Values from experiment

Q: What unit cell has been measured for VC (Fm-3m, NaCl type, stoichiometric composition)?
A: a = 4.169 Å.

Q: What unit cell has been measured for Ni0.7Zn0.3Fe2O4 (Fd-3m, spinel)?
A: a = 8.372 Å.